Ca9Y(VO4)7 (whitlockite-type) | experimental | ferroelectric Curie temperature 1213 K
SrTiO3 (oxygen-18 isotope substituted, approximate, highest observed) | experimental | ferroelectric Curie temperature 25 K
SbSI | experimental | ferroelectric Curie temperature 292.2 K
YMnO3 (polycrystal, orthorhombic perovskite) | experimental | ferroelectric Curie temperature 28 K
Bi2NiMnO6 (ceramic, double perovskite, approximate, from dielectric anomaly) | experimental | ferroelectric Curie temperature 485 K
BaTiO3 (perovskite, cubic-tetragonal transition) | experimental | ferroelectric Curie temperature 403 K
PbBi2Ta2O9 | experimental | ferroelectric Curie temperature 703 K
Ba2.14Li0.71Nb3.75Ta1.25O15 (tungsten bronze) | experimental | ferroelectric Curie temperature 590 K